Experiments find that FeCl2 (rhombohedral r-FeCl2, to hexagonal h-FeCl2, CdI2 structure; approximate) has a transition pressure of 2 kbar.
Experiments find that Ba (I, to Ba II, on up-stroke) has a transition pressure of 53 kbar.
Experiment gives Fe (α, to epsilon phase) a transition pressure of 130 kbar.
Experiment gives SmS (semiconducting, to isostructural metallic collapsed phase, approximate) a transition pressure of 6.5 kbar.
Experiments find that C (graphite, to diamond, 3273 K) has a transition pressure of 130 kbar.
Experiment gives CsMnCl3 (CsMnCl3-I, rhombohedral, to hexagonal CsMnCl3-II, 973 K) a transition pressure of 8 kbar.
Experiment gives NiF2 (orthorhombic rutile-related, to distorted fluorite, cubic; approximate, 298 K) a transition pressure of 85 kbar.
Experiment gives Co2SiO4 (modified spinel (beta), to spinel (gamma), 1273 K) a transition pressure of 71 kbar.
Experiments find that Sm0.95Pr0.05S0.95Se0.05 (polycrystal, NaCl type, semiconducting, to metallic phase, discontinuous, 300 K) has a transition pressure of 8 kbar.
Experiments find that KMnO4 (I, orthorhombic, to II, average over temperature) has a transition pressure of 16 kbar.
Experiment gives CoF2 (distorted fluorite, cubic, to hexagonal modified NiAs type; approximate, 298 K) a transition pressure of 300 kbar.
Experiments find that Mn2SiO4 (olivine, disproportionation to MnSiO3 garnet plus MnO rocksalt, approximate, 1273 K) has a transition pressure of 140 kbar.